Measured properties

compound & method & unit cell \\
\hline
Ni12P5 (Ni12P5 LT, annealed at 850 C, multiphase sample) & experiment & c = 5.07 Å \\
Sn2P2S6 (monoclinic, second modification) & experiment & b = 7.485 Å \\
Po (simple cubic) & experiment & a = 3.37 Å \\
TbTiO3 (powder, orthorhombic, Pbnm, 298 K) & experiment & a = 5.355 Å, b = 5.665 Å, c = 7.647 Å \\